Reported measurements

MnWO4 (294 K) | measured | heat capacity 29.4 cal/(mol K)
C (carbon and graphite materials, independent of graphitisation, 298 K) | measured | heat capacity 2.066 cal/(mol K)
AlSb (298 K) | measured | heat capacity 11.07 cal/(mol K)
CdCr2S4 (298.15 K) | measured | heat capacity 38.07 cal/(mol K)
TaSi2 (298 K) | measured | heat capacity 15.624 cal/(mol K)
UAs2 (P4/nmm, Cu2Sb type, 300 K) | measured | heat capacity 19.11 cal/(mol K)
Th (fcc, 298 K) | measured | heat capacity 6.53 cal/(mol K)
Ca (α, 298.16 K) | measured | heat capacity 6.28 cal/(mol K)
PdS (298 K) | measured | heat capacity 10.374 cal/(mol K)
Mg3N2 (α, 293 K) | measured | heat capacity 24.05 cal/(mol K)
Lu (298 K) | measured | heat capacity 6.413 cal/(mol K)
B (crystalline boron, 298.16 K) | measured | heat capacity 2.65 cal/(mol K)
MgCl2(H2O)4 (298 K) | measured | heat capacity 57.7 cal/(mol K)
Na2HPO4 (298.15 K) | measured | heat capacity 32.34 cal/(mol K)
Cu (Cp, 293 K) | measured | heat capacity 5.8 cal/(mol K)
Re (P63/mmc, hcp, 293 K) | measured | heat capacity 6.16 cal/(mol K)
FeSO4(H2O)7 (constant value given for the temperature range, 291 to 319 K) | measured | heat capacity 96 cal/(mol K)
C (Fd-3m, diamond, 298 K) | measured | heat capacity 1.4 cal/(mol K)
Ta (Im-3m, A2, 298 K) | measured | heat capacity 6.08 cal/(mol K)
FeTiO3 (ilmenite, 298 K) | measured | heat capacity 23.781 cal/(mol K)
TeO2 (298 K) | measured | heat capacity 15.268 cal/(mol K)
Tl (constant pressure, 293 K) | measured | heat capacity 6.4 cal/(mol K)
RbF (298 K) | measured | heat capacity 12.062 cal/(mol K)
Ca2MgSi2O7 (akermanite, 298 K) | measured | heat capacity 50.672 cal/(mol K)
AgI (hexagonal, 298 K) | measured | heat capacity 13.01 cal/(mol K)
MgCd3 (298 K) | measured | heat capacity 28.24 cal/(mol K)
LiAlSi2O6 (β spodumene, 298 K) | measured | heat capacity 38.9 cal/(mol K)
Ag2CO3 (290.2 K) | measured | heat capacity 26.62 cal/(mol K)
Au (constant pressure, 293 K) | measured | heat capacity 6.2 cal/(mol K)
DyCl3 (298 K) | measured | heat capacity 23.5 cal/(mol K)
Ce (Fm-3m, γ, fcc, 298 K) | measured | heat capacity 6.44 cal/(mol K)
NiTe (298 K) | measured | heat capacity 12.5 cal/(mol K)